Cadmium ferrite (CdFe2O4) possesses a bandgap of about 2.3 eV. Take the bandgap of bismuth(III) oxyiodide to be 1.79 eV.